{"formula": "SrMoO4 (at 589 nm, middle principal value)", "source": "measured", "refractive index": 1.921}
{"formula": "Pb5Fe2(VO4)2O4 (P21/m, at 589 nm, heyite, middle principal value)", "source": "measured", "refractive index": 2.219}
{"formula": "CaWO4 (at 589 nm, scheelite, in the basal plane)", "source": "measured", "refractive index": 1.92}
{"formula": "Rb2Ni(SO4)2(H2O)6 (at 589 nm, middle principal value)", "source": "measured", "refractive index": 1.4967}
{"formula": "NH4H2PO4 (at 450 nm, in the basal plane)", "source": "measured", "refractive index": 1.534}
{"formula": "CdF2 (at 589 nm, 298 K)", "source": "measured", "refractive index": 1.56}
{"formula": "Si3N4 (amorphous, film, at 632.8 nm, deposited at 50-400 C, contains hydrogen (N-H 8-10%))", "source": "measured", "refractive index": 1.85}
{"formula": "GdF3 (film, at 200 nm)", "source": "measured", "refractive index": 1.68}
{"formula": "HfO2 (film, at 2500 nm, indicative, varies with preparation)", "source": "measured", "refractive index": 1.971}
{"formula": "CaNa2P2O7(H2O)4 (Pc, at 589 nm, canaphite, greatest principal value)", "source": "measured", "refractive index": 1.506}
{"formula": "(ZrO2)0.92(Y2O3)0.08", "source": "measured", "refractive index": 2.194}
{"formula": "Si3N4 (amorphous, film, plasma-deposited at 170 °C from silane and ammonia)", "source": "measured", "refractive index": 1.9}